{"formula": "C (Fd-3m, at 590 nm, diamond, natural type IIa)", "source": "measured", "refractive index": 2.41}
{"formula": "NaAlSi3O8 (at 589 nm, low albite, greatest principal value)", "source": "measured", "refractive index": 1.5388}
{"formula": "Mg2(CO3)(OH)2(H2O)3 (C2/m, at 589 nm, artinite, middle principal value)", "source": "measured", "refractive index": 1.534}
{"formula": "MgO (film, at 780 nm, thin buffer layer on Si)", "source": "measured", "refractive index": 1.643}
{"formula": "KFe(SO4)2 (C2/m, at 589 nm, yavapaiite, middle principal value)", "source": "measured", "refractive index": 1.684}
{"formula": "LiAlSi2O6 (at 589 nm, spodumene, greatest principal value)", "source": "measured", "refractive index": 1.678}
{"formula": "CaSO4 (anhydrite, vibration parallel to z-axis, greatest principal value)", "source": "measured", "refractive index": 1.609}
{"formula": "InAs (at 620 nm, 298 K)", "source": "measured", "refractive index": 4.101}